Measured properties

According to lab measurements, Ru(NH3)5(NO)Cl3(H2O) (relative to Ru metal, for Ru, 4.2 K) has an isomer shift of -0.18 mm/s.